Values from experiment

[experimental] MgAlBO4 (Pnma, at 589 nm, sinhalite, least principal value): refractive index = 1.668
[experimental] Ni (at 632.8 nm): refractive index = 1.97
[experimental] Al2BeO4 (at 589 nm, chrysoberyl, mean of principal indices): refractive index = 1.75
[experimental] (NH4)3H(SO4)2 (at 589 nm, greatest principal value): refractive index = 1.528
[experimental] CaWO4 (at 590 nm): refractive index = 1.92
[experimental] SiO2 (amorphous, film, grown by dry O2 thermal oxidation): refractive index = 1.45
[experimental] SiO2 (amorphous, at 580 nm): refractive index = 1.458
[experimental] CaNb2O6 (at 589 nm, fersmite, natural mineral, about 6 wt% rare-earth oxides and 2 wt% TiO2, middle principal value): refractive index = 2.08
[experimental] Mn (at 589 nm, vacuum-distilled Mn): refractive index = 2.26
[experimental] As2O3 (at 589 nm, claudetite, anisotropic crystal): refractive index = 1.92
[experimental] MgCO3(H2O)5 (at 589 nm, lansfordite, monoclinic, least principal value): refractive index = 1.4559
[experimental] Be2(OH)(BO3) (Pbca, at 589 nm, hambergite, natural crystal, Sweden, least principal value): refractive index = 1.5595